Experiments find that LiF (Fm-3m, rock-salt, for Li-F, 298 K) has a bond length of 2 Å. Experiment gives TaN (P6/mmm, epsilon, for Ta-Ta) a bond length of 2.9 Å. Experiment gives UCr2Si2 (I4/mmm, ThCr2Si2 type, for U-Cr) a bond length of 3.3 Å. Experiment gives GdSb (Fm-3m, NaCl type (B1), for Gd-Sb) a bond length of 3.1 Å. Experiments find that Sb2Se3 (shortest bond at fivefold Sb(II) site, for Sb-Se) has a bond length of 2.6 Å. Experiments find that Se (P21/c, α-Se8 (monoclinic), average within ring, for Se-Se, 293 K) has a bond length of 2.3 Å. Experiment gives NiScSi3 (Amm2, for Ni-Si) a bond length of 2.2 Å. Experiment gives Na2Mo6Se6 (P63/m, Tl2Mo6Se6 type, shortest of the cation-chalcogen distances, for Na-Se) a bond length of 3.2 Å. Experiments find that MgO (periclase, cation-oxygen distance, six-fold site mean, for Mg-O) has a bond length of 2.1 Å. Experiments find that Fe2F5(H2O)2 (Imma, mean, Fe(III)-F, for Fe-F) has a bond length of 1.9 Å. Experiment gives K2Si4O9 (wadeite-type, tetrahedral Si(1)-O(1), for Si-O) a bond length of 1.6 Å. Experiments find that CeFe4Sb12 (Im-3, filled skutterudite, cage centre to cage border distance, for Ce-Sb) has a bond length of 3.4 Å. Experiment gives Y3Fe5O12 (Ia-3d, garnet, tetrahedral (d) site Fe, for Fe-O) a bond length of 1.9 Å. Experiment gives ZnF2(Pb5(CrO4)3SiO4)2 (P-1, hemihedrite, Cr(1)-O(3), for Cr-O) a bond length of 1.7 Å. Experiments find that TiO2 (P42/mnm, rutile, four shorter bonds of the octahedron, for Ti-O) has a bond length of 1.9 Å. Experiments find that Ge (Fd-3m, diamond, for Ge-Ge, 0 K) has a bond length of 2.4 Å. Experiments find that SiO2 (cristobalite, mean over SiO4 tetrahedron, for Si-O) has a bond length of 1.6 Å. Experiment gives Pr (hexagonal ABAC, for Pr-Pr, 298 K) a bond length of 3.6 Å. Experiments find that As4S3 (dimorphite, for As-As) has a bond length of 2.5 Å. Experiment gives HfFe6Ge6 (P6/mmm, Mn4Fe3Ge6 type, for Hf-Ge) a bond length of 2.8 Å. Experiment gives SiC (for Si-C) a bond length of 1.9 Å. Experiment gives FePTa4 (P4/mcc, Nb4CoSi type, for Ta-Fe) a bond length of 2.6 Å. Experiments find that Gd2IC (P63/mmc, for Gd-C) has a bond length of 2.5 Å. Experiments find that CuO (tenorite, shorter pair in CuO4 square plane, for Cu-O) has a bond length of 1.9 Å. Experiments find that I2Cl6 (second short I-Cl bond in I2Cl6 molecule, for I-Cl) has a bond length of 2.4 Å. Experiments find that Ti4O7 (P-1, room-temperature triclinic, average over Ti(2) octahedron, for Ti-O, 298 K) has a bond length of 2 Å. Experiment gives Fe4N (for Fe-N) a bond length of 1.9 Å. Experiments find that BN (hexagonal, graphite-like, for B-N, in the basal plane) has a bond length of 1.4 Å. Experiment gives Ga3Cl7 (mean terminal bond in M2X7 anion, for Ga-Cl) a bond length of 2.1 Å. Experiments find that CaPt(CN)4(H2O)5 (Pt-Pt spacing along chain, for Pt-Pt) has a bond length of 3.4 Å. Experiments find that Pa (α, tI2, for Pa-Pa, 298 K) has a bond length of 3.2 Å. Experiments find that LaFeO3 (orthorhombic perovskite, Fe-O1 bond, Ce-series sample, for Fe-O) has a bond length of 2 Å.